Laboratory data

## GaN (acceptor, approximate, MOCVD-grown, for Mg)
Experimental results
defect level above the valence band: 0.2 eV

## SiC (acceptor, for B)
Experimental results
defect level above the valence band: 0.3 eV

## GaAs (acceptor, for Cr, 77 to 300 K)
Experimental results
defect level above the valence band: 0.79 eV

## GaAs (single acceptor, for Cr)
Experimental results
defect level above the valence band: 0.79 eV

## Si (donor level of iron-boron pair, for FeB pair)
Experimental results
defect level above the valence band: 0.1 eV

## CdTe (acceptor, doubly charged (V_Cd 2-), for Cd vacancy)
Experimental results
defect level above the valence band: 0.24 eV

## Si (donor, substitutional, for Au)
Experimental results
defect level above the valence band: 0.35 eV

## Si (acceptor, substitutional, doped from melt, for B)
Experimental results
defect level above the valence band: 0.045 eV

## GaN (film, acceptor, C on N site, GaN-on-Si buffer stack, for C)
Experimental results
defect level above the valence band: 0.85 eV

## MgO (acceptor, Li on Mg site, thermal activation energy, for Li)
Experimental results
defect level above the valence band: 0.69 eV

## Ge (double acceptor, second ionization, for Ni)
Experimental results
defect level above the valence band: 0.44 eV

## Si (donor (0/+), interstitial, for Cr)
Experimental results
defect level above the valence band: 0.95 eV

## SiC (P63mc, 6H, acceptor, for Ga)
Experimental results
defect level above the valence band: 0.317 eV

## Ge (acceptor (-/0), substitutional, for B)
Experimental results
defect level above the valence band: 0.01 eV

## Ge (shallow acceptor, for Al)
Experimental results
defect level above the valence band: 0.0108 eV

## SiC (P63mc, 4H, +/0 transition, for C vacancy)
Experimental results
defect level above the valence band: 1.47 eV